How wide is the energy gap in Cr2O3? It's about 3.4 eV.

Sr4Ta2O9 is a wide-gap material. Its energy gap is approximately 4.81 eV.